[lab-measured] Si (acceptor, substitutional Au, interstitial Fe, for Au-Fe pair): defect level below the conduction band = 0.35 eV
[lab-measured] GaAs (double donor, 0/+ transition, for As antisite on Ga site, 6 K): defect level below the conduction band = 0.77 eV
[lab-measured] Si (quenched, float zone, for Fe): defect level below the conduction band = 0.35 eV
[lab-measured] Ge (shallow donor, ionisation energy, for P): defect level below the conduction band = 0.0128 eV
[lab-measured] KCl (thermal trap depth, x-rayed, peak at -68 C, for F' centre (anion vacancy with two electrons)): defect level below the conduction band = 0.47 eV
[lab-measured] GaN (donor, n-type, 150 keV proton irradiated, proposed identity, for Ga interstitial): defect level below the conduction band = 0.8 eV
[lab-measured] Si (acceptor, approximate, for E-center (vacancy-donor impurity pair)): defect level below the conduction band = 0.4 eV
[lab-measured] Si (single acceptor, n-type, for C-H complex): defect level below the conduction band = 0.16 eV
[lab-measured] GaP (donor, for S): defect level below the conduction band = 0.107 eV
[lab-measured] CdTe (shallower trap level in Br-doped high-resistivity material, for Br): defect level below the conduction band = 0.026 eV
[lab-measured] CdAs2 (donor, from Hall and resistivity activation, for In): defect level below the conduction band = 0.015 eV
[lab-measured] Si (radiation-induced; attribution solely to this defect questioned, for oxygen-vacancy complex (A center)): defect level below the conduction band = 0.17 eV
[lab-measured] Si (donor, singly ionized pair, for Se pair): defect level below the conduction band = 0.39 eV
[lab-measured] Si (acceptor, substitutional Au, interstitial V, for Au-V pair): defect level below the conduction band = 0.2 eV
[lab-measured] Ge (acceptor, third level, substitutional, for Cu): defect level below the conduction band = 0.26 eV
[lab-measured] Ge (donor, approximate value, for As): defect level below the conduction band = 0.01 eV
[lab-measured] Si (n-type, proton-irradiated, for C interstitial): defect level below the conduction band = 0.16 eV
[lab-measured] GaN (electron trap, after 2 MeV proton irradiation, for Ga vacancy): defect level below the conduction band = 0.95 eV
[lab-measured] Ge (acceptor, for Au): defect level below the conduction band = 0.19 eV
[lab-measured] Si ((0/-), activation enthalpy, for NiH complex): defect level below the conduction band = 0.17 eV
[lab-measured] Si (dominant acceptor, n-type, for Pt): defect level below the conduction band = 0.26 eV
[lab-measured] Si (metastable defect, for substitutional C-Si-substitutional C complex): defect level below the conduction band = 0.1 eV
[lab-measured] Si (acceptor, upper of two levels, for Zn): defect level below the conduction band = 0.55 eV
[lab-measured] Si (ion-implanted, for Pb): defect level below the conduction band = 0.17 eV